Values from experiment

As measured, KGe (P-43n) is found to have a unit cell of a = 12.78 Å.

V2AlC (P63/mmc, powder, 211 MAX) was studied experimentally, and its unit cell equals c = 13.13 Å.

U0.5Y0.5O1.75 (Fm-3m, fluorite, limiting solid solution, anion vacancies) was studied experimentally, and its unit cell equals a = 5.4 Å.

BaO (cubic) was studied experimentally, and its unit cell equals a = 5.539 Å.

Be3N2 (Ia-3, D5_3) was studied experimentally, and its unit cell equals a = 8.134 Å.

Th3Ge2 (P4/mbm, Th3Si2 type) was studied experimentally, and its unit cell equals a = 7.951 Å, c = 4.194 Å.

As measured, Sr2MnMoO6 (Fm-3m, rock-salt-ordered double perovskite) is found to have a unit cell of a = 8.006 Å.

(NH4)3PMo12O40(H2O)4 (Pn-3m, Keggin structure type A, cubic) was studied experimentally, and its unit cell equals a = 11.69 Å.